Laboratory data

Task: give the experimental result for Fe2TiO4 (Fd-3m, spinel).
Answer: bulk modulus 147 GPa

Q: What bulk modulus has been measured for MgO (isothermal, 298 K)?
A: 162 GPa.

Task: give the experimental result for MgAl2O4.
Answer: bulk modulus 206 GPa

Task: give the experimental result for V.
Answer: bulk modulus 156 GPa

Q: What bulk modulus has been measured for Ag (500 K)?
A: 93 GPa.

Q: What bulk modulus has been measured for Mg2SiO4 (forsterite (α), adiabatic, 298 K)?
A: 129 GPa.

Task: give the experimental result for Dy (α, 298 K).
Answer: bulk modulus 40 GPa

Task: give the experimental result for Pb5Ge3O11 (trigonal, Hill average of single-crystal constants, adiabatic, 298 K).
Answer: bulk modulus 39 GPa

Task: give the experimental result for FeS2 (Pa-3, pyrite, derived from single-crystal elastic constants, 298 K).
Answer: bulk modulus 148 GPa

Task: give the experimental result for Na (adiabatic, 195 K).
Answer: bulk modulus 6.8 GPa

Q: What bulk modulus has been measured for CaCO3 (R-3c, calcite, Reuss value from measured single-crystal elastic constants, 398 K)?
A: 71 GPa.

Q: What bulk modulus has been measured for LiF (isothermal)?
A: 73 GPa.